According to lab measurements, NaNH4SO4(H2O)2 (P212121, lecontite, phase I, Na-O(4'), for Na-O, 298 K) has a bond length of 2.382 Å.
According to lab measurements, Kr (Fm-3m, fcc, extrapolated to 0 K and zero pressure, for Kr-Kr, 0 K) has a bond length of 4.01 Å.
In the laboratory, C3.4Co3W10 (P63/mmc, powder, x, for Co-W) shows a bond length of 2.49 Å.
According to lab measurements, BaAl2Si2O8 (celsian, average over the tetrahedra, for Si-O) has a bond length of 1.64 Å.
In the laboratory, NH4Br (Pm-3m, CsCl type, for NH4-Br) shows a bond length of 3.515 Å.
According to lab measurements, TlI (Pm-3m, CsCl type, for Tl-I) has a bond length of 3.65 Å.
In the laboratory, Pu (delta, for Pu-Pu) shows a bond length of 3.28 Å.
In the laboratory, Be (hcp, for Be-Be) shows a bond length of 2.25 Å.